Measured properties

Task: give the experimental result for Be (along c, 298 K).
Answer: linear thermal expansion coefficient 9.4 10⁻⁶/K

Q: What linear thermal expansion coefficient has been measured for Ge (mean, mostly over 0-100 C)?
A: 6 10⁻⁶/K.

Task: give the experimental result for RuO2 (tetragonal, in the basal plane, 298 K).
Answer: linear thermal expansion coefficient 6.83 10⁻⁶/K

Task: give the experimental result for LiAlSiO4 (β-eucryptite, Al/Si disordered, crystallised from glass, along a, 20 to 298 K).
Answer: linear thermal expansion coefficient -1.04 10⁻⁶/K

Task: give the experimental result for Cu0.805Zn0.195 (Fm-3m, α (fcc), 273 to 573 K).
Answer: linear thermal expansion coefficient 19.1 10⁻⁶/K

Q: What linear thermal expansion coefficient has been measured for Zr (Im-3m, polycrystal, bcc, provisional value, 1200 K)?
A: 9.1 10⁻⁶/K.

Task: give the experimental result for Mn (cubic, 293 to 313 K).
Answer: linear thermal expansion coefficient 22 10⁻⁶/K

Q: What linear thermal expansion coefficient has been measured for MgAl2O4 (ceramic, spinel, 303 to 473 K)?
A: 6.5 10⁻⁶/K.

Task: give the experimental result for MgF2 (in the basal plane, 300 K).
Answer: linear thermal expansion coefficient 9.44 10⁻⁶/K

Task: give the experimental result for ThO2 (ceramic, 298 to 1773 K).
Answer: linear thermal expansion coefficient 9.5 10⁻⁶/K

Task: give the experimental result for Al2O3 (ceramic, cutting tool material).
Answer: linear thermal expansion coefficient 8.2 10⁻⁶/K

Q: What linear thermal expansion coefficient has been measured for Sm2O3 (cubic, 298 K)?
A: 8.2 10⁻⁶/K.